Laboratory data

[experimental] Pu (β, 473 K): thermal conductivity = 8.67 W/(m K)
[experimental] Rb (273 K): thermal conductivity = 55.8 W/(m K)
[experimental] SiO2 (α-quartz, along c, 300 K): thermal conductivity = 10.4 W/(m K)
[experimental] V (1200 K): thermal conductivity = 40.8 W/(m K)
[experimental] BeO (400 K): thermal conductivity = 198 W/(m K)
[experimental] MgO (cubic, 250 K): thermal conductivity = 73 W/(m K)
[experimental] NaCl (grown from melt, 83 K): thermal conductivity = 34.3 W/(m K)
[experimental] MgO (ceramic, 2% porosity, 1700 K): thermal conductivity = 6.4 W/(m K)
[experimental] Y1.8Yb0.2O3 (ceramic, approximate value): thermal conductivity = 9 W/(m K)
[experimental] GaP (298 K): thermal conductivity = 79.5 W/(m K)
[experimental] CoSi2 (polycrystal, 80 K): thermal conductivity = 72 W/(m K)
[experimental] Cd (along c, 298 K): thermal conductivity = 83.7 W/(m K)
[experimental] Al2O3 (typical value, 1473.2 K): thermal conductivity = 5.7 W/(m K)
[experimental] Si (film, n-type polysilicon, sheet resistance 25 ohm, 300 K): thermal conductivity = 29 W/(m K)
[experimental] W (773 K): thermal conductivity = 130 W/(m K)
[experimental] Fe3O4 (453.2 K): thermal conductivity = 4.14 W/(m K)
[experimental] SrZrO3 (perovskite, 1473 K): thermal conductivity = 2.4 W/(m K)
[experimental] MgAl2O4 (polycrystal, 298 K): thermal conductivity = 16 W/(m K)
[experimental] Si (film, n-type polysilicon, resistivity 0.813 mohm cm, 300 K): thermal conductivity = 31.5 W/(m K)
[experimental] Cu0.53Ni0.47 (298 K): thermal conductivity = 23.4 W/(m K)
[experimental] W (film, 94 nm thick sputtered film on fused silica, 298 K): thermal conductivity = 11.5 W/(m K)
[experimental] Cu (residual resistivity ratio 300, 70 K): thermal conductivity = 638.5 W/(m K)
[experimental] Cs (bcc): thermal conductivity = 35.9 W/(m K)
[experimental] Ag (RRR 30, 94 K): thermal conductivity = 429 W/(m K)
[experimental] Os (hcp, 300 K): thermal conductivity = 88 W/(m K)
[experimental] FeCr2S4 (Fd-3m, polycrystal, spinel, hot-pressed, >90% dense, 298 K): thermal conductivity = 2.8 W/(m K)
[experimental] Ni3Al (Pm-3m, L1_2): thermal conductivity = 28.85 W/(m K)
[experimental] Si3N4 (ceramic, 573 K): thermal conductivity = 12.56 W/(m K)
[experimental] Ge (77 K): thermal conductivity = 300 W/(m K)
[experimental] Al6Si2O13 (mullite, 873 K): thermal conductivity = 2.94 W/(m K)
[experimental] C (Fd-3m, film, diamond, polycrystalline microwave plasma CVD film, approximate, 298 K): thermal conductivity = 1400 W/(m K)
[experimental] Ba (300 K): thermal conductivity = 18.4 W/(m K)